Experimental results

composition	static permittivity (measured)
K0.44Bi0.44Ba0.12TiO3 (ceramic, at 10 kHz, lossy (tan delta 0.301), 298 K)	529
AlAs	10.16
SiO2 (amorphous, glass, at 9.4 GHz, 293 K)	3.81
Sm2Ba0.9Sr0.1ZnO5 (ceramic, at microwave frequency)	23
Ba0.45Sr0.55ZrO3 (ceramic, at 1.6 kHz, 293 K)	37.6
Pb0.5Ca0.5ZrO3 (ceramic, at 3.7 GHz)	74
BaB2O4 (β, constant stress, in the basal plane)	6.7
CaSO4 (anhydrite, axes in Bbmm setting, along c)	5.4